According to lab measurements, SiC (P63mc, (0001) face, 4H, n-type, contact annealed at 300 C, with Pd) has a Schottky barrier for electrons of 0.89 eV. In the laboratory, GaN (film, 42 nm Au film, with Au) shows a Schottky barrier for electrons of 1.03 eV. According to lab measurements, Si (n-type, evaporated or deposited metal film contact, with Au) has a Schottky barrier for electrons of 0.8 eV. In the laboratory, GaN (n-type, with Ti) shows a Schottky barrier for electrons of 0.59 eV.